Measured properties

## Au (Fm-3m, fcc (A1), in tension)
Measured results
Young's modulus: 76 GPa

## SiC (ceramic, porosity 0-5%, 294 K)
Measured results
Young's modulus: 469 GPa

## PbSe (Fm-3m, clausthalite)
Measured results
Young's modulus: 67 GPa

## Se (hexagonal, Voigt-Reuss-Hill average of measured single-crystal constants, 300 K)
Measured results
Young's modulus: 23 GPa

## Fe (polycrystal, tube 1, 291 K)
Measured results
Young's modulus: 205 GPa

## Ti (hcp)
Measured results
Young's modulus: 116 GPa

## Ti0.564Nb0.436 (annealed 24 h at 900 C, water quenched, 298 K)
Measured results
Young's modulus: 84 GPa

## MgF2 (polycrystal, hot-pressed)
Measured results
Young's modulus: 114 GPa

## ZrB2 (ceramic, 2273 K)
Measured results
Young's modulus: 100 GPa

## Ni (along [111])
Measured results
Young's modulus: 304 GPa

## Mg
Measured results
Young's modulus: 44 GPa

## Rh
Measured results
Young's modulus: 363 GPa

## CaCO3 (in the basal plane)
Measured results
Young's modulus: 88 GPa

## Mo
Measured results
Young's modulus: 343 GPa

## Si3N4 (ceramic, hot pressed, about 1% Mg and Fe impurities, stress parallel to pressing direction, 1273 K)
Measured results
Young's modulus: 260 GPa

## TiSi2 (293 K)
Measured results
Young's modulus: 272 GPa

## Zr85Si15 (amorphous)
Measured results
Young's modulus: 81 GPa

## Cr (Im-3m, polycrystal, bcc, recrystallized, swaged, arc cast electrolytic chromium, 873 K)
Measured results
Young's modulus: 200 GPa

## BeO (ceramic, 298 K)
Measured results
Young's modulus: 312 GPa

## Re (hexagonal close-packed, 293 K)
Measured results
Young's modulus: 462 GPa

## ZrBe13 (polycrystal, 93.5% dense, contains BeO, 1793 K)
Measured results
Young's modulus: 69 GPa

## Pt (polycrystal, drawn)
Measured results
Young's modulus: 167 GPa

## SiC (ceramic, α, sintered, 98% dense, 298 K)
Measured results
Young's modulus: 428 GPa

## Al2O3 (ceramic, 0-5% porosity, 294 K)
Measured results
Young's modulus: 365 GPa